Experimental results

As measured, NH4H2PO4 (tetragonal, 293 K) is found to have a piezoelectric coefficient d14 of 1.45 pC/N.

GaAs (F-43m, zincblende, 77 K) was studied experimentally, and its piezoelectric coefficient d14 equals 2.63 pC/N.